composition, source, hole mobility [cm²/(V s)]
"UO2 (Fm-3m, cubic)", experimental, 10
"AlSb (1e+16 carriers per cm³, p-type, Hall, 298 K)", experimental, 400
"ZnO (film, 5e+19 carriers per cm³, Ga-N co-doped p-type, pulsed laser deposition)", experimental, 0.07
AlAs (approximate), experimental, 100
"Cu2O (approximate, p-type, 298 K)", experimental, 100
CsSb (orthorhombic), experimental, 100
"Cu2ZnSnSe4 (film, sputtered polycrystalline film, annealed at 350 C)", experimental, 15.1
InSb (300 K), experimental, 900
"ZnO (film, 4e+16 carriers per cm³, p-type, N and Te codoped, 1e21 N per cm3, Hall)", experimental, 11
"InP (film, p-type layer grown from Pr-treated melt, Hall, 130 K)", experimental, 848
"FeSi2 (β, grown by chemical vapour transport, highest value, 67 K)", experimental, 1200
"RhP3 (6e+19 carriers per cm³, skutterudite, 298 K)", experimental, 745
GeSe, experimental, 30
"PbSe (majority carrier, lightly doped, 300 K)", experimental, 1400
"Al0.3Ga0.7As (weak doping limit, 300 K)", experimental, 100
"Cu1.85S (1.8e+21 carriers per cm³, Hall, 298 K)", experimental, 5